Reported measurements

compound, source, unit cell
"TiCr2 (P63/mmc, C36)", lab-measured, "a = 4.932 Å, c = 16.001 Å"
Ta2N (L'3), lab-measured, "a = 3.07 Å, c = 4.97 Å"
"Co1.4Zn0.6TiO4 (Fd-3m, ceramic, spinel)", lab-measured, a = 8.445 Å
NaCa2Al5Si5O20(H2O)5 (thomsonite), lab-measured, "a = 13.07 Å, b = 13.09 Å, c = 13.25 Å"
"Ca2Al2.965Fe0.035Si3O12(OH) (zoisite, synthetic, 298 K)", lab-measured, "a = 16.19 Å, b = 5.551 Å, c = 10.033 Å"
"(La0.19Sm0.21Dy0.21Er0.20Gd0.19)2O3 (polycrystal, B-type monoclinic, 2230 K)", lab-measured, "a = 14.403 Å, b = 3.697 Å, c = 8.987 Å"
"Al2O3 (θ, monoclinic)", lab-measured, "a = 11.24 Å, c = 11.74 Å"
"PrTm3S6 (monoclinic, unique axis c (gamma angle given))", lab-measured, "a = 10.88 Å, b = 11.18 Å, c = 3.94 Å"
"ZnCoMnO4 (Fd-3m, cubic spinel, 298 K)", lab-measured, a = 8.25 Å
CaNa2P2O7(H2O)4 (canaphite), lab-measured, "a = 10.529 Å, b = 8.48 Å, c = 5.67 Å"
"Cu8GeS6 (β, cubic)", lab-measured, a = 9.909 Å
"GdC2 (I4/mmm, α, tetragonal CaC2 type)", lab-measured, "a = 3.718 Å, c = 6.275 Å"